{"formula": "Bi2Sr2Ca2Cu3O10 (film, 2223, zero resistance, annealed film on MgO)", "source": "experimental", "superconducting temperature [K]": 104}
{"formula": "NbN (highest measured, approximate)", "source": "experimental", "superconducting temperature [K]": 17}
{"formula": "Mo54Ru36B10 (amorphous)", "source": "experimental", "superconducting temperature [K]": 7.1}
{"formula": "Mo (film, approximate, depends on film formation temperature)", "source": "experimental", "superconducting temperature [K]": 5}
{"formula": "IrTi", "source": "experimental", "superconducting temperature [K]": 1}
{"formula": "Tl", "source": "experimental", "superconducting temperature [K]": 2.3}
{"formula": "Cd (zero field)", "source": "experimental", "superconducting temperature [K]": 0.54}
{"formula": "B0.6C0.4Sr2Ca2Cu3O9 (polycrystal)", "source": "experimental", "superconducting temperature [K]": 110}
{"formula": "La1.85Sr0.15CuO4 (approximate composition)", "source": "experimental", "superconducting temperature [K]": 35}
{"formula": "Nb3Os (Pm-3n, A15, highest reported, composition may deviate from 3:1)", "source": "experimental", "superconducting temperature [K]": 1.1}
{"formula": "Bi2Ca2Sr2Cu3O10 (nominal oxygen content, optimum Tc)", "source": "experimental", "superconducting temperature [K]": 110}
{"formula": "K3C60 (fcc)", "source": "experimental", "superconducting temperature [K]": 18}
{"formula": "Tl2Ba2CuO6 (Cmce, polycrystal, 2201, onset, oxygen-variable, furnace cooled in air, then Ar annealed at 450 C)", "source": "experimental", "superconducting temperature [K]": 56}
{"formula": "Hf", "source": "experimental", "superconducting temperature [K]": 0.13}
{"formula": "RuSr2GdCu2O8 (ceramic, Ru1212, zero resistance, as-prepared)", "source": "experimental", "superconducting temperature [K]": 17}
{"formula": "Tl2Ba2CuO6 (Tl-2201, tetragonal, approximate value)", "source": "experimental", "superconducting temperature [K]": 80}
{"formula": "La1.85Sr0.15CuO4 (onset, nominal oxygen content)", "source": "experimental", "superconducting temperature [K]": 37}
{"formula": "Rh17S15 (Pd17Se15 type)", "source": "experimental", "superconducting temperature [K]": 5.8}
{"formula": "BaPtSi3 (I4mm, BaNiSn3 type)", "source": "experimental", "superconducting temperature [K]": 2}
{"formula": "Ba8Si46 (approximate, synthesised at high pressure)", "source": "experimental", "superconducting temperature [K]": 8}
{"formula": "Mo0.5Tc0.5", "source": "experimental", "superconducting temperature [K]": 14}
{"formula": "NbSn2 (orthorhombic)", "source": "experimental", "superconducting temperature [K]": 2.7}
{"formula": "SN (polymeric (SN)x, approximate value)", "source": "experimental", "superconducting temperature [K]": 0.27}
{"formula": "BaFe1.8Co0.2As2 (122-type)", "source": "experimental", "superconducting temperature [K]": 22}